Experimental results

By experiment, one obtains for Tb3Fe5O12 (Ia-3d, garnet, 300 K) a saturation magnetisation of 0.019 T. By experiment, one obtains for FePd a saturation magnetisation of 1.382 T. Measurements on Fe0.512Ni0.488 (50 mass% Ni, {100}<100> textured) yield a saturation magnetisation of 1.55 T. Measurements on Mg0.795Mn0.382Fe1.825O4 (ceramic, 8% porosity, 300 K) yield a saturation magnetisation of 0.226 T. By experiment, one obtains for Fe (powder, acicular recording particles, rounded value) a saturation magnetisation of 2 T. Measurements on (MnO)0.304(MgO)0.251(Fe2O3)0.444 (ceramic, sintered sphere, extrapolated to infinite field, 298 K) yield a saturation magnetisation of 0.3349 T. Measurements on Fe0.5Co0.5 (nominal 50%Fe-50%Co, 300 K) yield a saturation magnetisation of 2.46 T. By experiment, one obtains for Fe2O3 (cubic spinel, approximate, acicular particles) a saturation magnetisation of 0.503 T. By experiment, one obtains for Ni80Fe20 (film, electroplated, 12 um thick) a saturation magnetisation of 1 T. By experiment, one obtains for CrCl3 a saturation magnetisation of 0.388 T. Measurements on MnAlGe (tetragonal, 298 K) yield a saturation magnetisation of 0.369 T. Measurements on Fe (Im-3m, bcc, 0 K) yield a saturation magnetisation of 2.18 T.